Values from experiment

Researchers measured Sr (2s, for Sr) and found that its core-level binding energy is 2216 eV.
When Al (2p, doublet unresolved, for Al) is measured, the core-level binding energy is 73 eV.
Researchers measured Fe0.89S (pyrrhotite, 2p3/2, for Fe) and found that its core-level binding energy is 708 eV.
Researchers measured Mg (2p3/2, for Mg) and found that its core-level binding energy is 49 eV.
When Y2O3 (3d5/2, C 1s set at 284.9 eV, for Y) is measured, the core-level binding energy is 156.7 eV.
Researchers measured LiOH (film, 1s, component of mixed surface layer on Li, LiPF6 electrolyte, for O) and found that its core-level binding energy is 531.9 eV.
Researchers measured NH4NO3 (solid, N 1s, for N) and found that its core-level binding energy is 406 eV.
Researchers measured CdTe (Cd 3d5/2, for Cd) and found that its core-level binding energy is 405.2 eV.
Researchers measured Pm (4p3/2, for Pm) and found that its core-level binding energy is 242 eV.
When Au (4f7/2, relative to Fermi level, for Au) is measured, the core-level binding energy is 84.1 eV.
Researchers measured Ag (3d3/2, for Ag) and found that its core-level binding energy is 374.5 eV.
Researchers measured Zn (2s, for Zn) and found that its core-level binding energy is 1194 eV.
Researchers measured Si3N4 (film, 2p, formed by N2+ bombardment of Si(100), for Si) and found that its core-level binding energy is 101.9 eV.
Researchers measured SrTiO3 (Pm-3m, cubic perovskite, O 1s, main fitted peak, before Ar+ etching, for O, 298 K) and found that its core-level binding energy is 529.19 eV.
Researchers measured Co3O4 (film, spinel, 2p1/2, Co3+ component from peak deconvolution, for Co) and found that its core-level binding energy is 794.8 eV.
When Zn (3d3/2, relative to Fermi level, for Zn) is measured, the core-level binding energy is 10.2 eV.
When Ni64Zr36 (amorphous, 3d5/2, argon-ion cleaned surface, for Zr) is measured, the core-level binding energy is 179.4 eV.
When UO2 (uraninite, 4f5/2, fitted component in mixed UO2 and uranium fluoride sample, for U) is measured, the core-level binding energy is 392 eV.
When Ni (3p (M2,3), for Ni) is measured, the core-level binding energy is 67 eV.
When CuCl2 (2p, for Cu) is measured, the core-level binding energy is 934.4 eV.
Researchers measured CsI (3d3/2, for I) and found that its core-level binding energy is 632.4 eV.
Researchers measured Co3O4 (2p3/2, Co2+ component, C 1s at 284.3 eV, for Co) and found that its core-level binding energy is 780.56 eV.
Researchers measured Cu3BiS3 (4d5/2, after surface cleaning, for Bi) and found that its core-level binding energy is 441.47 eV.
Researchers measured LiCl (2p1/2, relative to conduction band bottom, for Cl) and found that its core-level binding energy is 203.2 eV.